Measured properties

Be (300 K) by measurement -> heat capacity 16 J/(mol K)